Measurements on Bi0.4725Na0.4725Ba0.055TiO3 (film, eps33, at 10 or 100 kHz) yield a static permittivity of 400.
Measurements on ZrSiO4 (zircon, at 100 MHz, along c, 293 K) yield a static permittivity of 12.
Measurements on MgFe2O4 (298 K) yield a static permittivity of 8.5.
Measurements on NdTi0.5W0.5O4 (ceramic, scheelite, microwave frequency) yield a static permittivity of 21.3.
By experiment, one obtains for Na0.5K0.5NbO3 (ceramic, poled, perpendicular to poling axis, clamped (constant strain), low signal, 298 K) a static permittivity of 545.
Measurements on BeO (ceramic, α, at 10 GHz, 99.5% pure, density 2.90 g/cm3, 298 K) yield a static permittivity of 6.6.
Measurements on PbZr0.53Ti0.47O3 (film, printed thick film on alumina substrate) yield a static permittivity of 500.
Measurements on Ba4Nd7.467Bi1.867Ti18O54 (ceramic, at microwave frequencies) yield a static permittivity of 92.4.
Measurements on KF (at 1 kHz, 293 K) yield a static permittivity of 5.3.
By experiment, one obtains for Ca4.75Ni0.25Ta2TiO12 (ceramic, complex perovskite, at microwave frequency (about 4 GHz)) a static permittivity of 35.
By experiment, one obtains for K0.4608Na0.4992Bi0.02Ag0.02Nb0.912Sb0.048Zr0.04O3 (approximate, at 1 kHz) a static permittivity of 2600.
Measurements on Al2O3 (R-3c, corundum, natural ruby, Cr-doped, along c, 298 K) yield a static permittivity of 11.2.
By experiment, one obtains for Ba0.7Sr0.3TiO3 (ceramic, at microwave frequency) a static permittivity of 2850.
Measurements on Bi6Zn2Ta4O21 (ceramic, β, monoclinic zirconolite, at 1 MHz) yield a static permittivity of 63.
Measurements on SiO2 (amorphous, silica glass, at 1 MHz, typical value) yield a static permittivity of 3.8.
Measurements on Si3N4 (amorphous, film, deposited at 800 C, 75 nm thick) yield a static permittivity of 8.
Measurements on InSb (from infrared, 4 K) yield a static permittivity of 17.88.
Measurements on SiO2 (amorphous, glass, at 9.4 GHz, 1473 K) yield a static permittivity of 3.93.
By experiment, one obtains for K0.8Na0.2NbO3 (free (constant stress), poled along pseudocubic [011], along [011]) a static permittivity of 374.
Measurements on AlN (film, reactively evaporated film) yield a static permittivity of 8.5.
By experiment, one obtains for CdS (in the basal plane, 300 K) a static permittivity of 8.9.
Measurements on BaTiO3 (film, film 0.1 um thick) yield a static permittivity of 200.
By experiment, one obtains for Pb0.475Ca0.475La0.05Fe0.5Nb0.5O3 (ceramic, microwave, slight oxygen excess) a static permittivity of 103.4.
Measurements on Ba(Mg0.33Ta0.53Ti0.067W0.067)O3 (ceramic, microwave dielectric ceramic) yield a static permittivity of 23.6.
By experiment, one obtains for CdS (P63mc, wurtzite, directional average, 300 K) a static permittivity of 9.38.
By experiment, one obtains for GdScO3 (orthorhombic, along a) a static permittivity of 19.
By experiment, one obtains for Pb0.45Ca0.55(Fe0.5Nb0.5)0.9Sn0.1O3 (ceramic, microwave frequency) a static permittivity of 85.
Measurements on I2 (along c, 300 K) yield a static permittivity of 40.
Measurements on AlP (cubic) yield a static permittivity of 9.6.
By experiment, one obtains for SiO2 (quartz, in the basal plane, 298 K) a static permittivity of 4.5.
Measurements on CuInTe2 (in the basal plane, 300 K) yield a static permittivity of 10.5.
Measurements on La(Mg0.5Ti0.5)O3 (cubic) yield a static permittivity of 26.5.